{"formula": "Ge (self-diffusion, average of several measurements, for Ge, 1003 to 1203 K)", "source": "measured", "activation energy of diffusion [eV]": 3}
{"formula": "Dy2O3 (for O, 1363 to 1503 K)", "source": "measured", "activation energy of diffusion [eV]": 1.1}